Forbidden gap
- zirconium tungstate: 4.0 eV
- ZrRuSi: 0 eV